compound, source, unit cell
Ca2La4Ti6O20, measured, "a = 3.881 Å, b = 36.771 Å, c = 5.503 Å"
Ge2Sb2Te5 (HCP), measured, "a = 4.22 Å, c = 17.17 Å"
"CdLa (Pm-3m, CsCl type, 298 K)", measured, a = 3.904 Å
KCl (298 K), measured, a = 6.292 Å
Ca3Si2O7 (rankinite), measured, "a = 10.6 Å, b = 8.92 Å, c = 7.89 Å"
"Ni2(OH)3Cl (P-3m1, α, C6 type)", measured, a = 3.19 Å
"RuS2 (Pa-3, laurite, artificial crystals)", measured, a = 5.57 Å
RhGa3 (CuAl2 type (C16)), measured, "a = 6.488 Å, c = 6.56 Å"
"Ti2B5 (W2B5 type, hexagonal)", measured, "a = 2.98 Å, c = 13.98 Å"
Cu14Al5Mn, measured, "a = 11.19 Å, c = 6.37 Å"
Na2Sn(OH)6 (hexagonal), measured, "a = 5.956 Å, c = 14.13 Å"
"Rb (Im-3m, bcc)", measured, a = 5.61 Å
Pb4(BO3)2SO4 (monoclinic), measured, "a = 6.936 Å, b = 15.878 Å, c = 9.605 Å"
In6WO12 (R-3), measured, "a = 9.494 Å, c = 8.952 Å"
MgNH4PO4(H2O)6 (struvite), measured, "a = 6.955 Å, b = 6.142 Å, c = 11.218 Å"
Pb2Fe2Si2O9 (melanotekite), measured, "a = 6.97 Å, b = 11 Å"